formula	superconducting temperature (experimental) [K]
ErBa2Cu3O7 (ceramic, zero resistance, oxygen content given only as O(9-y))	91
Tl0.5Pb0.5Sr2Ca2Cu3O9 (nominal oxygen content)	115
Sr2Ca2Cu3O8 (I4/mmm, maximum Tc)	90
Tl0.5Bi0.5Sr2Ca2Cu3O9 (P4/mmm, tetragonal)	115
Zr0.25Nb0.75 (cold-worked and annealed at 700 C)	11
MgB2 (polycrystal, approximate, zero field anomaly)	39
Lu0.6Ca0.4Ba1.6Sr0.4Cu3O6.0 (powder, RE-123 structure, onset of diamagnetic shielding, oxygen content approximate)	53
YbAlB4 (Cmmm, β, orthorhombic ThMoB4 type)	0.08
MgB1.82C0.18	30
LaBa2Cu3O7 (onset; nominal O7)	81
PtTh	0.44
Re3Zr	7.4